[experimental] Th (Im-3m, β, bcc, for Th-Th): bond length = 3.6 Å
[experimental] ErBa2Cu3O6.99 (Pmmm, orthorhombic, Cu(2)-O(1), long apical bond, for Cu-O): bond length = 2.3 Å